Reported measurements

ZnSe (direct, 300 K) | lab-measured | band gap 2.67 eV
SiC (β (cubic)) | lab-measured | band gap 2.2 eV
SnTe (Fm-3m, NaCl type, gap at L) | lab-measured | band gap 0.18 eV
SiC (P63mc, 6H, indirect, 300 K) | lab-measured | band gap 3.0 eV
InAs (0 K) | lab-measured | band gap 0.43 eV
GaN (P63mc, wurtzite, conduction band minimum at Gamma, 300 K) | lab-measured | band gap 3.39 eV
SiC (P63mc, 6H, indirect, excitonic gap (exciton binding energy not added), optical absorption, 4.2 K) | lab-measured | band gap 3.02 eV
Ta2O5 (tetragonal) | lab-measured | band gap 3.8 eV
Ag2SnSe3 (photoelectric gap, photoconductivity, 293 K) | lab-measured | band gap 0.81 eV
InP (F-43m, zincblende, 0 K) | lab-measured | band gap 1.42 eV
HfO2 (tetragonal) | lab-measured | band gap 5.9 eV
Zn0.83Mg0.17O (film, sputtered from MgO and ZnO targets) | lab-measured | band gap 3.6 eV